Measured properties

Ag (for Ag, 733 K) by measurement -> diffusion coefficient 8e-14 cm²/s
Ag (16.6 at% Zn, for Zn, 1123 K) by measurement -> diffusion coefficient 2.3e-08 cm²/s